Experiments find that Ba0.6Sr0.4TiO3 (Pm-3m, ceramic, cubic perovskite, X-ray (theoretical) density from measured unit cell volume) has a density of 5.698 g/cm³.
Experiments find that RuO4 (brown) has a density of 3.29 g/cm³.